Experimental results

Zr (α, mean including Zircaloy 2 and 4 samples, for H, 548 to 973 K) | lab-measured | activation energy of diffusion 44.59 kJ/mol
Ca2SiO4 (for Ca) | lab-measured | activation energy of diffusion 230 kJ/mol
La0.6Sr0.4CoO3 (film, perovskite, approximate, bulk of grains, oxygen-deficient, below 800 C, for Sm) | lab-measured | activation energy of diffusion 340 kJ/mol
Au (for Au) | lab-measured | activation energy of diffusion 164 kJ/mol
Ti (β, interdiffusion at 2.0 at.% V, for V, 1173 to 1523 K) | lab-measured | activation energy of diffusion 165.8 kJ/mol
Ca2Mg0.5AlSi1.5O7 (powder, melilite, tracer, in CO2, spherical grain model, for O, 1072 to 1573 K) | lab-measured | activation energy of diffusion 140.2 kJ/mol
SiO2 (amorphous, vitreous silica, neon-22, for Ne, 713 to 1258 K) | lab-measured | activation energy of diffusion 47.4 kJ/mol
MgO (for O) | lab-measured | activation energy of diffusion 370 kJ/mol
Ni (for Mo, 1400 to 1600 K) | lab-measured | activation energy of diffusion 288 kJ/mol
KBr (for Tl, 793 to 973 K) | lab-measured | activation energy of diffusion 99.5 kJ/mol
Ge (for Li) | lab-measured | activation energy of diffusion 49.3 kJ/mol
Al0.978Mg0.022 (polycrystal, for Al, 603 to 733 K) | lab-measured | activation energy of diffusion 128.1 kJ/mol